Experimental results

V3Si0.99Be0.01 (Pm-3n, Cr3Si type) | experimental | superconducting temperature 16.6 K
EuBa2Cu3O7 (orthorhombic, oxygen content 7-x) | experimental | superconducting temperature 91.1 K